Experiment gives LiF (at 273 or 293 K) a density of 2.6 g/cm³.

Experiment gives Na2HAsO4(H2O)12 (293 K) a density of 1.7 g/cm³.